CdTl2SnSe4 exhibits an energy gap of 1.39 eV. CaTl3 is a metal (Eg = 0 eV). Eg(thallium monobromide) = 2.68 eV. UTl3 is a metal (Eg = 0 eV). TlNi2Se2 is a metal, with no energy gap. The conduction band of Tl3AsS4 lies 1.8 eV above its valence band.